Reported measurements

Ag0.9808Cd0.0192 (298 K) by measurement -> elastic constant C11 121.6 GPa
Pb (Fm-3m, fcc, 296 K) by measurement -> elastic constant C11 49.66 GPa
ZnS (cubic, 298 K) by measurement -> elastic constant C11 107.9 GPa
ZnS (zincblende, 298 K) by measurement -> elastic constant C11 101 GPa
C (Fd-3m, diamond) by measurement -> elastic constant C11 1070 GPa
In (77 K) by measurement -> elastic constant C11 52.6 GPa
Fe (200 K) by measurement -> elastic constant C11 236.8 GPa
Y by measurement -> elastic constant C11 77.9 GPa
Cd (P63/mmc, hcp) by measurement -> elastic constant C11 116 GPa
Eu3Fe5O12 (garnet, 300 K) by measurement -> elastic constant C11 251 GPa
TiC (298 K) by measurement -> elastic constant C11 500 GPa
Si (cubic) by measurement -> elastic constant C11 160.1 GPa